Q: What density has been measured for ZnMn2O4 (hetaerolite, tetragonal, specific gravity of mineral)?
A: 5.18 g/cm³.

Task: give the experimental result for PI3.
Answer: density 4.18 g/cm³

Q: What density has been measured for Fe (Armco iron, commercial purity, 300 K)?
A: 7.874 g/cm³.

Task: give the experimental result for Nb.
Answer: density 8.579 g/cm³

Q: What density has been measured for Sr2GeSe4 (orthorhombic, X-ray density from lattice parameters)?
A: 4.66 g/cm³.

Task: give the experimental result for MgAl4O7 (spinel, synthetic, alumina-rich).
Answer: density 3.63 g/cm³

Task: give the experimental result for NaCu(CN)2(H2O)2 (P21/c).
Answer: density 1.97 g/cm³

Q: What density has been measured for Mg2NiH4?
A: 2.685 g/cm³.

Q: What density has been measured for Na8Ge4Se10 (monoclinic, X-ray density)?
A: 3.77 g/cm³.

Task: give the experimental result for Pb3MgNb2O9 (perovskite, theoretical density).
Answer: density 8.12 g/cm³

Task: give the experimental result for Mn0.93Ti0.07O (Fm-3m, NaCl type, X-ray, vacancies not counted).
Answer: density 5.35 g/cm³

Q: What density has been measured for TiSi (Pmmm)?
A: 4.34 g/cm³.